Experimental results

Q: What temperature slope of the gap has been measured for Ge?
A: -0.45 meV/K.

Q: What temperature slope of the gap has been measured for ZnSe (F-43m, zincblende, 300 K)?
A: -0.48 meV/K.